Measured properties

Experiment gives Nd(PO3)3 (orthorhombic) a unit cell of a = 11.17 Å, b = 8.53 Å, c = 7.28 Å.
Experiment gives RbIO4 (scheelite type) a unit cell of a = 5.89 Å, c = 12.96 Å.
Experiments find that Co2Cr0.6Fe0.4Al (bulk) has a unit cell of a = 5.74 Å.
Experiment gives Rb2CrO4 (β-K2SO4 type) a unit cell of a = 8 Å, b = 6.3 Å, c = 10.72 Å.
Experiment gives U3O8 (β) a unit cell of a = 7.07 Å, b = 11.45 Å, c = 8.3 Å.
Experiment gives Cs2NbCl6 (Fm-3m, K2PtCl6 type) a unit cell of a = 10.32 Å.
Experiment gives Nd(OH)3 (hexagonal) a unit cell of a = 6.42 Å.
Experiment gives Fe2B (tetragonal) a unit cell of a = 5.08 Å, c = 4.25 Å.
Experiment gives Zr6Pd8Be15 (Fm-3m, G phase, Mg6Cu16Si7 type) a unit cell of a = 11.25 Å.
Experiment gives LiPN2 (tetragonal) a unit cell of a = 4.57 Å, c = 7.14 Å.
Experiments find that La3S4 (I-43d, Th3P4 type) has a unit cell of a = 8.73 Å.
Experiment gives Dy(OH)3 (hexagonal) a unit cell of a = 6.26 Å, c = 3.56 Å.